Experimental results

[measured] Ba3LaTa3O12 (ceramic, at 6 GHz): static permittivity = 39
[measured] S (along c): static permittivity = 4.6
[measured] BeO (ceramic, at 1 MHz, ceramic of 2.80 g/cm3): static permittivity = 6.5
[measured] HIO3 (at 1 kHz, along a, 298 K): static permittivity = 7.5
[measured] Ba0.9Sr2.1ZnNb2O9 (ceramic, perovskite, microwave frequency): static permittivity = 40
[measured] BaTiO3 (polycrystal, at 1 kHz, 298 K): static permittivity = 1210
[measured] CuFe2O4 (real part, at 6.6 cm wavelength, slowly cooled, 298 K): static permittivity = 8.7
[measured] GaSb (F-43m, zincblende): static permittivity = 15
[measured] CaNdAlO4 (microwave, in the basal plane): static permittivity = 18
[measured] SiO2 (quartz, at about 100 Hz, in the basal plane): static permittivity = 4.7
[measured] Ba3.9La9.4Ti18O54 (ceramic, microwave frequency, hot-pressed): static permittivity = 102
[measured] Ba4Sm9.2333Li0.3Ti18O54 (ceramic, microwave frequency, near this composition): static permittivity = 83
[measured] K0.46Bi0.46Ba0.08TiO3 (ceramic, at 10 kHz, lossy (tan delta 0.260), 298 K): static permittivity = 418
[measured] Li2Mg3TiO6 (ceramic, microwave frequency, optimum sintering, some porosity, not corrected): static permittivity = 14
[measured] KNbO3 (perovskite, orthorhombic mm2, along a): static permittivity = 140
[measured] CsI (low temperature): static permittivity = 6.3
[measured] Pb(Zn0.3067Nb0.6133Ti0.08)O3 (constant stress, poled along [111], along [111]): static permittivity = 1000
[measured] RbBr: static permittivity = 4.7
[measured] SbSI (clamped (constant strain), approximate, along c, 273 K): static permittivity = 550
[measured] BeO (ceramic, 99.5% BeO, density 2.87 g/cm3, at 1 MHz): static permittivity = 6.5
[measured] La2O3 (film): static permittivity = 27
[measured] Pb0.89La0.11Zr0.45Ti0.55O3 (film, MOCVD film, 300-400 nm thick): static permittivity = 600
[measured] La0.09Zr0.91O2 (film, at 1 MHz, strong dielectric relaxation, annealed at 900 C, oxygen slightly deficient): static permittivity = 19
[measured] Al2O3 (sapphire, at 900 GHz, along c, 298 K): static permittivity = 12